{"formula": "SnO2 (cassiterite, 298 K)", "source": "measured", "heat capacity [J/(mol K)]": 53.22}
{"formula": "CuFeS2 (chalcopyrite)", "source": "measured", "heat capacity [J/(mol K)]": 100}
{"formula": "Cu (approximate value, 294 K)", "source": "measured", "heat capacity [J/(mol K)]": 25.3}
{"formula": "Pb (mean specific heat)", "source": "measured", "heat capacity [J/(mol K)]": 26.9}
{"formula": "C (diamond, mean over 273-298 K, 273 to 298 K)", "source": "measured", "heat capacity [J/(mol K)]": 6.072}
{"formula": "Fe2O3", "source": "measured", "heat capacity [J/(mol K)]": 111.5}
{"formula": "Nb (298 K)", "source": "measured", "heat capacity [J/(mol K)]": 24.5}
{"formula": "W (293 K)", "source": "measured", "heat capacity [J/(mol K)]": 23.7}
{"formula": "Ca3MgSi2O8 (merwinite, presumably 298 K)", "source": "measured", "heat capacity [J/(mol K)]": 252.3}
{"formula": "Mn (mean over the temperature range, 287 to 370 K)", "source": "measured", "heat capacity [J/(mol K)]": 27.97}
{"formula": "Ni (bulk, 300 K)", "source": "measured", "heat capacity [J/(mol K)]": 26}
{"formula": "As2Se3 (P21/c, monoclinic, 298.15 K)", "source": "measured", "heat capacity [J/(mol K)]": 121.4}
{"formula": "Re (293 K)", "source": "measured", "heat capacity [J/(mol K)]": 25.6}
{"formula": "V (mean over the range, 273 to 373 K)", "source": "measured", "heat capacity [J/(mol K)]": 25.4}
{"formula": "Tl (hcp, 293 K)", "source": "measured", "heat capacity [J/(mol K)]": 26.5}
{"formula": "CaCO3", "source": "measured", "heat capacity [J/(mol K)]": 85.6}